Values from experiment

In the laboratory, LiAlSi2O6 (high spodumene, orthorhombic, 293 K) shows a density of 2.4 g/cm³.

In the laboratory, NiAs (nickeline) shows a density of 7.8 g/cm³.

In the laboratory, Pu (298 K) shows a density of 20 g/cm³.

In the laboratory, Co2S3 (Fd-3m) shows a density of 4.9 g/cm³.

According to lab measurements, FeAsS (arsenopyrite) has a density of 6.1 g/cm³.

According to lab measurements, EuGe2 (hexagonal) has a density of 6.7 g/cm³.

In the laboratory, (NH4)2ZnCl4 (orthorhombic, 298 K) shows a density of 1.9 g/cm³.

According to lab measurements, Cu2O (cuprite, from specific gravity) has a density of 6.2 g/cm³.